Laboratory data

compound	thermal conductivity (lab-measured) [W/(m K)]
Sr (373 K)	32.5
SiO2 (amorphous, fused silica, 293 K)	1.3
Ba7.77Ga14.55Si31.69 (Pm-3n, polycrystal, 9.5e+20 carriers per cm³, type-I clathrate, total, n-type, sintered, 298 K)	1.74
BeO (ceramic, 99% BeO, 2.9 g/cm3, 298 K)	243
SiC (ceramic, sintered, typical value, density 3.10 g/cm3)	70
Os (100 K)	115
Zn (293 K)	110.49
Co (solid at the melting point, 1768 K)	45
TiC (293 K)	24.3
Th (α, 300 K)	54
Al (194 K)	238
SiO2 (amorphous, film, CMOS field oxide, 300 K)	1.28
Al (398 K)	255
ZrSi2 (298 K)	13
Mo (wrought, 298 K)	144
Ge0.3Si0.7 (1.5e+20 carriers per cm³, n-type, P-doped, 773 K)	4.1